Laboratory data

## C70 (fullerene solid, zero-energy limit from electron energy loss)
Experimental results
electronic permittivity: 3.8

## AlN (film, pulsed laser deposited in vacuum)
Experimental results
electronic permittivity: 4.34

## Hg0.91Mn0.09Te (77 K)
Experimental results
electronic permittivity: 13.8

## Al0.15Ga0.85N (film, epitaxial on GaN/sapphire, strained, in the basal plane)
Experimental results
electronic permittivity: 4.98

## GaAs (amorphous, film, sputtered, from 500-1000 cm-1 range)
Experimental results
electronic permittivity: 12.25

## NaI (Fm-3m, NaCl structure, 290 K)
Experimental results
electronic permittivity: 3.01

## GaP (F-43m, zincblende)
Experimental results
electronic permittivity: 9.03

## GeS (orthorhombic, along c)
Experimental results
electronic permittivity: 10

## KBr (Fm-3m, rock salt)
Experimental results
electronic permittivity: 2.39

## AlN (amorphous, film, single-oscillator extrapolation of index, film laser-deposited in 0.1 Pa nitrogen)
Experimental results
electronic permittivity: 3.53

## Eu2O3 (square of refractive index)
Experimental results
electronic permittivity: 4.4

## TiS2 (in the basal plane)
Experimental results
electronic permittivity: 13.7

## ZnO (P63mc, wurtzite, bulk, along c)
Experimental results
electronic permittivity: 3.72

## Ho2O3 (film, optical region, evaporated thin film)
Experimental results
electronic permittivity: 3.56

## Ge (Fd-3m, at 2500 nm, diamond, at 2.5 um, not long-wavelength limit, 290 K)
Experimental results
electronic permittivity: 16.5

## GaAs (single-oscillator extrapolation to long wavelength)
Experimental results
electronic permittivity: 10.82

## SiC (P63mc, 6H, 300 K)
Experimental results
electronic permittivity: 6.7

## AgF
Experimental results
electronic permittivity: 3

## KBr (298 K)
Experimental results
electronic permittivity: 2.39

## ZnO
Experimental results
electronic permittivity: 4.03

## Al2O3
Experimental results
electronic permittivity: 3.13

## InAs (F-43m, zincblende)
Experimental results
electronic permittivity: 12.25

## CdSe (P63mc, wurtzite, directional average)
Experimental results
electronic permittivity: 5.98

## Ge25Sb15Se60 (film, extrapolated from n^2 against wavelength squared)
Experimental results
electronic permittivity: 8.71